Reported measurements

According to lab measurements, HgTe (film, (100) face, strained ZnTe on HgTe substrate, with ZnTe) has a size of the valence band offset of 401 meV.
According to lab measurements, GaN0.075As0.775P0.15 (strain-free, from modelling hh-lh splitting, with GaP, GaN0.075As0.775P0.15's edge is higher) has a size of the valence band offset of 120 meV.
In the laboratory, In0.53Ga0.47As (lattice matched, InP grown on InGaAs, with InP, In0.53Ga0.47As's edge is higher) shows a size of the valence band offset of 260 meV.
In the laboratory, In0.53Ga0.47As (InP grown on InGaAs, with InP) shows a size of the valence band offset of 340 meV.